Measured properties

compound & method & isomer shift [mm/s] \\
\hline
Sm2(SO4)3(H2O)8 (relative to 149Eu in EuF3 source, for Sm) & experiment & -0.01 \\
FeNiF5(H2O)2 (relative to metallic Fe, for Fe, 293 K) & experiment & 0.44 \\
Sr0.95Ca0.05Fe0.5Co0.5O2.67 (cubic perovskite, against alpha-Fe, nucleogenic 57Fe on Co sites, doublet A of three-doublet fit, for Fe, 298 K) & experiment & 0.25 \\
(NH4)2OsBr6 (189Os 36.2 keV transition, relative to 189Ir metal source, for Os) & experiment & 0.83 \\
Sb2O3 (relative to SnO2 (or CaSnO3) source, source also at 80 K, for Sb, 80 K) & experiment & -11 \\
EuAl4 (against Eu2O3, for Eu, 77 K) & experiment & -11 \\
FeN0.098 (Fm-3m, austenite, vs alpha-Fe at room temperature; Fe with no nearest N (random-model fit), for Fe) & experiment & -0.1 \\
Sn (α, against SnO2, for Sn, 300 K) & experiment & 2 \\
SbF5 (centre shift relative to SnO2 or CaSnO3 source, source and absorber both at 80 K, for Sb, 80 K) & experiment & 2.2 \\
Ba6Fe8S15 (relative to Fe metal, for Fe, 300 K) & experiment & 0.47 \\
K2FeF5 (powder, relative to iron metal at room temperature, for Fe, 300 K) & experiment & 0.42 \\
KAmO2CO3 (relative to PuO2-AmO2 standard, for Am) & experiment & -8 \\